Experiment gives TeO2 (at 589 nm, tellurite, least principal value) a refractive index of 2.